{"formula": "ScRuAl2 (Fm-3m, MnCu2Al type)", "source": "lab-measured", "unit cell": "a = 6.175 Å"}